{"formula": "Pt (film, at 589.3 nm, electrolytically deposited)", "source": "experimental", "extinction coefficient": 3.54}
{"formula": "Ag (film, at 2000 nm, evaporated)", "source": "experimental", "extinction coefficient": 14.4}
{"formula": "Ag (at 632.8 nm)", "source": "experimental", "extinction coefficient": 4.3885}
{"formula": "Ag6In4.4Sb61Te28.6 (film, at 780 nm, crystalline, 298 K)", "source": "experimental", "extinction coefficient": 4.5}
{"formula": "GaAs (at 193 nm, 298 K)", "source": "experimental", "extinction coefficient": 2}
{"formula": "Fe (at 668 nm, 298 K)", "source": "experimental", "extinction coefficient": 4.03}
{"formula": "InAs (at 1680 nm, cubic)", "source": "experimental", "extinction coefficient": 0.2}
{"formula": "Pt (at 500 nm)", "source": "experimental", "extinction coefficient": 3.9}